Measured properties

In the laboratory, Sr3B2N4 (α, cubic) shows a unit cell of a = 7.646 Å.